Reported measurements

Measurements on Hf (from smoothed fit to data, 298 K) yield a thermal conductivity of 23 W/(m K).